Pd4Se
Band gap: 0 eV

CePdIn
Band gap: 0 eV